## SiC (P63mc, 2H)
Measured results
unit cell: c = 5.04 Å